Experiment gives ZnSe (film, at 633 nm, thermally evaporated) a refractive index of 2.58.